Measured properties

Task: give the experimental result for GdAsO4 (I41/amd, zircon).
Answer: unit cell a = 7.13 Å, c = 6.36 Å

Task: give the experimental result for BaH2 (orthorhombic).
Answer: unit cell a = 6.79 Å, b = 7.83 Å, c = 4.17 Å

Task: give the experimental result for Ta11Ge4Te22 (orthorhombic).
Answer: unit cell a = 6.44 Å

Q: What unit cell has been measured for CaSiO3 (wollastonite-1T)?
A: a = 7.94 Å, b = 7.32 Å, c = 7.07 Å.

Q: What unit cell has been measured for Ti (β, bcc, phase stable above 882 °C)?
A: a = 3.32 Å.

Task: give the experimental result for Mn3Al2(SiO4)3 (Ia-3d, spessartine).
Answer: unit cell a = 11.63 Å

Task: give the experimental result for Ho2O3 (cubic).
Answer: unit cell a = 10.58 Å

Q: What unit cell has been measured for Ba7.96Ga15.89Sn30.11 (I-43m, type-VIII clathrate, n-type, Sn flux, 300 K)?
A: a = 11.59 Å.

Task: give the experimental result for K2GeF6.
Answer: unit cell a = 5.63 Å, c = 4.66 Å

Task: give the experimental result for Cd5(PO4)3Cl (P63/m, apatite).
Answer: unit cell a = 9.63 Å, c = 6.48 Å

Task: give the experimental result for AlAs.
Answer: unit cell a = 5.63 Å

Task: give the experimental result for KH2PO4 (I-42d, F-centred cell, Z = 8).
Answer: unit cell a = 10.53 Å, c = 6.96 Å

Task: give the experimental result for LaMo5O8 (powder).
Answer: unit cell a = 9.91 Å, b = 9.09 Å, c = 7.58 Å

Task: give the experimental result for Au60.7Sn25.2Eu14.1 (1/1 approximant, Tsai-type).
Answer: unit cell a = 15.35 Å

Task: give the experimental result for Mo2C.
Answer: unit cell b = 6 Å, c = 5.2 Å

Q: What unit cell has been measured for Ca3Co3.79In0.21O9 (ceramic, misfit-layered, b2 of two misfit sublattices, nominal composition)?
A: b = 2.82 Å.

Q: What unit cell has been measured for Eu3Fe5O12 (Ia-3d, garnet, 298 K)?
A: a = 12.52 Å.

Task: give the experimental result for Ba(Mg0.33Ta0.67)O3 (hexagonal ordered Ba(Sr0.33Ta0.67)O3 type).
Answer: unit cell a = 5.78 Å, c = 7.07 Å

Q: What unit cell has been measured for Li0.12Na0.88Ta0.05Nb0.95O3 (R3c, ceramic, rhombohedral R3c, hyper-hardened (rapidly quenched), minor phase beside Pbnm)?
A: a = 5.48 Å, c = 13.68 Å.

Q: What unit cell has been measured for Pr6Ga3.33Se14 (hexagonal Ce6Al3.33S14 type)?
A: a = 10.38 Å, c = 6.17 Å.

Q: What unit cell has been measured for LuInAu (P-62m, powder, Fe2P type)?
A: a = 7.63 Å, c = 3.82 Å.

Task: give the experimental result for Th2Te3 (hexagonal).
Answer: unit cell a = 12.49 Å, c = 4.35 Å

Task: give the experimental result for SnS2 (P-3m1, CdI2 type).
Answer: unit cell a = 3.65 Å, c = 5.9 Å

Task: give the experimental result for Cs2SnAs2Se9 (monoclinic).
Answer: unit cell a = 7.17 Å, b = 17.55 Å, c = 7.66 Å

Task: give the experimental result for WO2.72 (monoclinic).
Answer: unit cell a = 18.28 Å, b = 3.77 Å, c = 13.98 Å

Q: What unit cell has been measured for AgGaGe2S6 (orthorhombic)?
A: a = 11.93 Å, b = 22.8 Å, c = 6.87 Å.

Task: give the experimental result for K6Mo3Cl12 (powder, tetragonal cell).
Answer: unit cell a = 16.02 Å, c = 12.18 Å

Task: give the experimental result for FeSb3 (Im-3, film, skutterudite, 30 nm MBE film, annealed, metastable phase).
Answer: unit cell a = 9.15 Å

Q: What unit cell has been measured for ScSiTe3 (hexagonal)?
A: a = 7.01 Å, c = 21.29 Å.

Task: give the experimental result for TaB (orthorhombic).
Answer: unit cell a = 3.28 Å, b = 8.67 Å, c = 3.16 Å

Q: What unit cell has been measured for LiOH (P4/nmm, B10 type)?
A: a = 3.56 Å, c = 4.34 Å.

Task: give the experimental result for AlPd (R-3, rhombohedral, hexagonal axes, 298 K).
Answer: unit cell a = 15.66 Å, c = 5.25 Å